## MnO2 (P63/mmc, akhtenskite (ε))
Experimental results
unit cell: a = 2.85 Å, c = 4.48 Å

## K3B3O6 (R-3c)
Experimental results
unit cell: a = 12.76 Å, c = 7.34 Å